With a band gap of approximately 2.5 eV, Ag2ZnGeS4 is a semiconductor. Y5Ge3 is a metal, with no band gap.